In the laboratory, Ca (mostly from very low temperature heat capacity, calorimetric) shows a Debye temperature of 230 K. In the laboratory, TiH1.60 (δ, calorimetric) shows a Debye temperature of 383.1 K. According to lab measurements, Mo (fitted where Cv is about half the Dulong-Petit value, calorimetric) has a Debye temperature of 380 K. According to lab measurements, Hg (solid, solid mercury) has a Debye temperature of 72 K. According to lab measurements, Li (P63/mmc, hcp, low-temperature limit, calorimetric) has a Debye temperature of 355 K. According to lab measurements, I has a Debye temperature of 108 K. In the laboratory, Pb (polycrystal) shows a Debye temperature of 104 K. In the laboratory, Mg70Zn30 (amorphous) shows a Debye temperature of 295 K.